Measured properties

Q: What defect level below the conduction band has been measured for FeSi2 (film, β, donor, approximate, activation energy from extrinsic resistivity, for Co)?
A: 50 meV.

Task: give the experimental result for SiC (6H, h site, thermal activation energy, tentative assignment, for carbon vacancy, 150 to 320 K).
Answer: defect level below the conduction band 490 meV

Task: give the experimental result for Si (donor, second S-related level (S'), optical ionisation energy, for S).
Answer: defect level below the conduction band 109 meV

Task: give the experimental result for GaAs (donor, for Se).
Answer: defect level below the conduction band 5.9 meV

Q: What defect level below the conduction band has been measured for SiC (P63mc, 6H, donor, one of two levels, for P)?
A: 70 meV.

Q: What defect level below the conduction band has been measured for Ge (donor, 1s(A1) ground state, for Bi)?
A: 12.75 meV.

Q: What defect level below the conduction band has been measured for SiC (R3m, 15R, donor, second shallowest site, for N)?
A: 59.6 meV.

Q: What defect level below the conduction band has been measured for Si (double donor, deepest known level, for oxygen thermal double donor)?
A: 156 meV.

Task: give the experimental result for FeSi2 (film, β, orthorhombic, donor, approximate, activation energy from extrinsic conductivity, polycrystalline film, for Co).
Answer: defect level below the conduction band 50 meV

Task: give the experimental result for ZnO (donor, neutral to 2+ transition, for O vacancy).
Answer: defect level below the conduction band 530 meV

Q: What defect level below the conduction band has been measured for ZnSe (shallow donor, Se site, 1s ground state, for F)?
A: 29.3 meV.

Task: give the experimental result for SiC (P63mc, 4H, donor, cubic site, thermal activation energy, for N).
Answer: defect level below the conduction band 87 meV

Task: give the experimental result for Ge (donor, valley-orbit split 1s(T2) state, not ground state, for Sb).
Answer: defect level below the conduction band 10 meV

Q: What defect level below the conduction band has been measured for GaN (donor, layer on freestanding GaN, for Si)?
A: 28.8 meV.

Task: give the experimental result for Hg0.61Cd0.39Te (donor, As on Hg site, for As).
Answer: defect level below the conduction band 8.5 meV

Task: give the experimental result for SnO2 (donor, second ionization of double donor, donor density 3.5e15 cm-3, for O vacancy).
Answer: defect level below the conduction band 150 meV